Ti ((0001) face, hcp) by measurement -> work function 4.5 eV
Cu (Fm-3m, (111) face, fcc) by measurement -> work function 5 eV
W ((111) face, bcc) by measurement -> work function 4.4 eV
Pd (polycrystal, average over exposed faces, mean of several experiments) by measurement -> work function 5 eV
C (monolayer, graphene) by measurement -> work function 4.5 eV
WO3 by measurement -> work function 5.7 eV
ZnO ((10-10) face, cleaved at 300 K) by measurement -> work function 4.6 eV
BaO by measurement -> work function 1.3 eV
Pt (polycrystal) by measurement -> work function 5.6 eV
Cu (film, evaporated in ultra-high vacuum) by measurement -> work function 4.5 eV
Cs2CO3 (film, after annealing below 200 C) by measurement -> work function 3.1 eV
W ((111) face, Smith data set) by measurement -> work function 4.4 eV
Nb by measurement -> work function 4.3 eV
W (mean value over faces) by measurement -> work function 4.5 eV
Cu by measurement -> work function 4.3 eV
CrSi2 (P6222, C40) by measurement -> work function 3.9 eV
Ir ((321) face, fcc) by measurement -> work function 5.4 eV
Rh (fcc) by measurement -> work function 5 eV
W ((011) face) by measurement -> work function 5.1 eV
V by measurement -> work function 4.1 eV
Th by measurement -> work function 3.5 eV